Reported measurements

When Zr3Au is measured, the superconducting temperature is 0.98 K. When SrTiO3 (1e+20 carriers per cm³, doped, approximate carrier density) is measured, the superconducting temperature is 0.47 K. When Ba2Ca2Cu3O8 (0223, highest reported, optimized doping, nominal formula) is measured, the superconducting temperature is 120 K. Researchers measured K3Hg3C60 (cubic) and found that its superconducting temperature is 3.3 K. Researchers measured Nb3Ge (film, nominal value) and found that its superconducting temperature is 23 K. When Ba(Fe0.93Co0.07)2As2 (approximate, before irradiation) is measured, the superconducting temperature is 24 K. Researchers measured Nb3Au0.7Pt0.3 (Pm-3n, A15, annealed 2 weeks at 750 C, ordered) and found that its superconducting temperature is 12.9 K. Researchers measured Bi2Sr2CaCu2O8 (underdoped, oxygen content 8+delta, 150 nm exfoliated flake) and found that its superconducting temperature is 68 K.